Measured properties

SrTiO3 (n-type, in hydrogen atmosphere, with Pt) was studied experimentally, and its Schottky barrier for electrons equals 0.1 eV.
As measured, Si ((111) face, n-type, not corrected for image-force lowering, with Au) is found to have a Schottky barrier for electrons of 0.78 eV.
As measured, PbO (with In, 300 K) is found to have a Schottky barrier for electrons of 0.93 eV.
ZnO ((000-1) face, hydrogen peroxide treated, ideality factor 1.03, with Pd) was studied experimentally, and its Schottky barrier for electrons equals 0.83 eV.
Si (n-type Si, polycrystalline metal, with NiSi2) was studied experimentally, and its Schottky barrier for electrons equals 0.65 eV.
Si (n-type, chemically prepared surface, with W, 300 K) was studied experimentally, and its Schottky barrier for electrons equals 0.67 eV.
As measured, Si (amorphous, film, hydrogenated a-Si:H, intrinsic layer, with Ni) is found to have a Schottky barrier for electrons of 0.85 eV.
CdTe (n-type, highest reported value, with Bi, 300 K) was studied experimentally, and its Schottky barrier for electrons equals 0.78 eV.
GaAs ((100) face, 1e+16 carriers per cm³, n-type, non-abrupt interface, with W) was studied experimentally, and its Schottky barrier for electrons equals 0.9 eV.
As measured, ZnO (film, mean barrier height, laterally fluctuating barrier, extrapolated to 0 K, with Pd) is found to have a Schottky barrier for electrons of 1.1 eV.
As measured, InP ((110) face, n-type, clean UHV-cleaved surface, with Al) is found to have a Schottky barrier for electrons of 0.325 eV.
Si (n-type by convention, with Pd2Si) was studied experimentally, and its Schottky barrier for electrons equals 0.74 eV.
GaAs ((110) face, n-type, metal deposited as atoms, Fermi level below CBM, with Al, 298 K) was studied experimentally, and its Schottky barrier for electrons equals 0.7 eV.
As measured, Ge (n-type; average where reported values spread, with Co, 300 K) is found to have a Schottky barrier for electrons of 0.5 eV.
As measured, Al2O3 (film, barrier 1 of asymmetric Al-Al2O3-Al tunnel junction, with Al) is found to have a Schottky barrier for electrons of 1.5 eV.
MgO (from measured valence offset and MgO gap 7.83 eV, with Fe) was studied experimentally, and its Schottky barrier for electrons equals 3.83 eV.
As measured, Si ((001) face, n-type, laterally homogeneous contact, from I/V barrier versus ideality factor, with PtSi) is found to have a Schottky barrier for electrons of 0.9 eV.
Si (n-type, with Rh, 300 K) was studied experimentally, and its Schottky barrier for electrons equals 0.72 eV.
GaAs (n-type, with Pd, 300 K) was studied experimentally, and its Schottky barrier for electrons equals 0.93 eV.
As measured, InP (vacuum cleaved, with Ag, 300 K) is found to have a Schottky barrier for electrons of 0.57 eV.
SiC (P63mc, 4H, n-type, unannealed contact, with Au) was studied experimentally, and its Schottky barrier for electrons equals 1.73 eV.
As measured, GaSb (vacuum-cleaved surface, with Au, 77 K) is found to have a Schottky barrier for electrons of 0.75 eV.
As measured, SiC (P63mc, 6H, n-type, with Ni) is found to have a Schottky barrier for electrons of 1.56 eV.
As measured, GaP ((110) face, n-type, with Au) is found to have a Schottky barrier for electrons of 1.41 eV.
Si (n-type Si, polycrystalline metal, with Ca) was studied experimentally, and its Schottky barrier for electrons equals 0.4 eV.
InP (with Ag, 300 K) was studied experimentally, and its Schottky barrier for electrons equals 0.54 eV.
As measured, ZnO ((000-1) face, chemically cleaned, air-exposed, ideality factor 1.2, with Pt) is found to have a Schottky barrier for electrons of 0.68 eV.
As measured, GaN ((0001) face, chemically cleaned, air-exposed surface, with Pt) is found to have a Schottky barrier for electrons of 1.1 eV.
As measured, CdTe (n-type; average where reported values spread, with Au, 300 K) is found to have a Schottky barrier for electrons of 0.86 eV.
GaAs (n-type, with Ni, 300 K) was studied experimentally, and its Schottky barrier for electrons equals 0.86 eV.
SiC (P63mc, 6H, Si-face, bilayer graphene contact, thermal decomposition, with C) was studied experimentally, and its Schottky barrier for electrons equals 0.9 eV.
As measured, Si ((111) face, n-type, cleaved surface, with Au) is found to have a Schottky barrier for electrons of 0.81 eV.